Laboratory data

CdSe by measurement -> piezoelectric coefficient d15 -10.51 pC/N
(Pb0.94Sr0.06)(Ti0.47Zr0.53)O3 (ceramic, poled ceramic) by measurement -> piezoelectric coefficient d15 496 pC/N
Li2SO4(H2O) (monoclinic, unique axis taken as z, 293 K) by measurement -> piezoelectric coefficient d15 -4 pC/N
BaTiO3 (ceramic, perovskite, poled ceramic, sample II, 298 K) by measurement -> piezoelectric coefficient d15 260 pC/N
LiNbO3 (trigonal (3m)) by measurement -> piezoelectric coefficient d15 74 pC/N
ZnO (P63mc, wurtzite) by measurement -> piezoelectric coefficient d15 -11.34 pC/N
BaTiO3 (ceramic, poled, 298 K) by measurement -> piezoelectric coefficient d15 260 pC/N
Pb(Mg0.24Nb0.48Ti0.28)O3 (perovskite, 3m, [111]-poled, single-domain, 298 K) by measurement -> piezoelectric coefficient d15 2382 pC/N
CdSe (hexagonal, point group 6mm) by measurement -> piezoelectric coefficient d15 -10.1 pC/N
(Pb0.85Nd0.10)(Ti0.99Mn0.01)O3 (ceramic, perovskite, poled ceramic, 298 K) by measurement -> piezoelectric coefficient d15 79.5 pC/N
GaN by measurement -> piezoelectric coefficient d15 3.1 pC/N
AlN (P63mc, wurtzite, 298 K) by measurement -> piezoelectric coefficient d15 -4.08 pC/N
(Pb0.94Sr0.06)(Ti0.47Zr0.53)O3 (ceramic, poled) by measurement -> piezoelectric coefficient d15 496 pC/N
LiNbO3 by measurement -> piezoelectric coefficient d15 68 pC/N
Pb(Mg0.3333Nb0.6667)0.67Ti0.33O3 (rhombohedral perovskite, polydomain, poled along [001], macroscopic 4mm, 298 K) by measurement -> piezoelectric coefficient d15 146 pC/N
(Pb(Mg0.3333Nb0.6667)O3)0.67(PbTiO3)0.33 (domain-engineered, 298 K) by measurement -> piezoelectric coefficient d15 146 pC/N
Ba0.917Ca0.083TiO3 (ceramic, tetragonal perovskite, poled ceramic) by measurement -> piezoelectric coefficient d15 242 pC/N
Pb2KNb5O15 (orthorhombic tungsten bronze, approximate) by measurement -> piezoelectric coefficient d15 470 pC/N